Values from experiment

By experiment, one obtains for TlIO3 (R3m, trigonal) a density of 6.8 g/cm³.

By experiment, one obtains for Sr(NO2)2(H2O) (273 K) a density of 2.408 g/cm³.

By experiment, one obtains for PtO2 (P63/mmc, hexagonal) a density of 10.2 g/cm³.

By experiment, one obtains for S (amorphous) a density of 1.96 g/cm³.

By experiment, one obtains for LaCl3 (hexagonal, 298 K) a density of 3.863 g/cm³.

Measurements on SiO2 (amorphous, fused quartz, specific gravity) yield a density of 2.21 g/cm³.

Measurements on Al6Si2O13 (mullite) yield a density of 3.167 g/cm³.

Measurements on TlHoTe2 (monoclinic) yield a density of 7.58 g/cm³.

By experiment, one obtains for SiO2 (tridymite M, hexagonal, theoretical density) a density of 2.3 g/cm³.

Measurements on ZnAl2O4 (Fd-3m, gahnite, specific gravity) yield a density of 4.6 g/cm³.

By experiment, one obtains for Na2CrO4 (Cmcm, orthorhombic, 298 K) a density of 2.723 g/cm³.

By experiment, one obtains for SNBr0.4 (brominated (SN)x polymer) a density of 2.65 g/cm³.

Measurements on USi3 (cubic, theoretical density) yield a density of 8.15 g/cm³.

Measurements on Mg(NO3)2 (cubic, approximate) yield a density of 2.3 g/cm³.

Measurements on AgPbSbS3 (freieslebenite, monoclinic, calculated from X-ray cell) yield a density of 6.27 g/cm³.

Measurements on Mn3O4 (hausmannite) yield a density of 4.9 g/cm³.